Q: What refractive index has been measured for LiAlSi2O6 (C2/c, at 589 nm, spodumene, greatest principal value)?
A: 1.7.

Task: give the experimental result for LiClO4(H2O)3 (P63mc, at 589 nm, H4_18, in the basal plane).
Answer: refractive index 1.5

Task: give the experimental result for CaAl2Si4O12(H2O)3.5 (at 589 nm, leonhardite, partially dehydrated natural laumontite, greatest principal value).
Answer: refractive index 1.5

Task: give the experimental result for MgO (at 3000 nm).
Answer: refractive index 1.7

Task: give the experimental result for Al2(SO4)(OH)4(H2O)7 (at 589 nm, aluminite, Newhaven specimen, middle principal value).
Answer: refractive index 1.5

Q: What refractive index has been measured for Be2SiO4 (at 589 nm, phenacite, anisotropic crystal)?
A: 1.6.

Q: What refractive index has been measured for KCl (sylvite, infrared window)?
A: 1.5.

Q: What refractive index has been measured for Al2Si2O5(OH)4 (at 589 nm, kaolinite, mean index, oriented aggregate)?
A: 1.6.

Q: What refractive index has been measured for PbO (median index)?
A: 2.6.

Task: give the experimental result for H2O (at 690.7 nm, ice, hexagonal, along c, 268.65 to 272.15 K).
Answer: refractive index 1.3

Q: What refractive index has been measured for Al2SiO5 (at 589 nm, fibrolite (sillimanite), greatest principal value)?
A: 1.7.

Task: give the experimental result for Na2K7Cl9 (at 589 nm, NaCl-KCl solid solution).
Answer: refractive index 1.5